Values from experiment

- Fe6Sb6SO16 (versiliaite, natural mineral, contains some Zn and As): unit cell (experimental) a = 8.492 Å, b = 8.326 Å, c = 11.938 Å
- Fe2P (P-62m, C22 type): unit cell (experimental) a = 5.87 Å, c = 3.45 Å
- SnO (tetragonal): unit cell (experimental) a = 3.77 Å
- RbCuCl3 (β, orthorhombic, 293 K): unit cell (experimental) a = 11.929 Å, b = 6.971 Å, c = 6.164 Å
- Fe6Ge2C (Pm-3m, CaTiO3 type): unit cell (experimental) a = 3.66 Å
- Cs2PtF6 (trigonal): unit cell (experimental) a = 6.22 Å, c = 5.01 Å
- Np2S3 (Sb2S3 type): unit cell (experimental) a = 10.3 Å, b = 10.6 Å, c = 3.86 Å
- Tm2Ni21B6 (Fm-3m, 298 K): unit cell (experimental) a = 10.633 Å
- Au3Cu (cubic, ordered): unit cell (experimental) a = 3.98 Å
- MgTe (P63mc, wurtzite): unit cell (experimental) a = 4.529 Å
- Se (hexagonal): unit cell (experimental) a = 4.337 Å, c = 4.944 Å
- Bi2Sr2Ca2Cu3O10 (film, c-axis oriented MBE film, oxygen content not determined): unit cell (experimental) c = 37.1 Å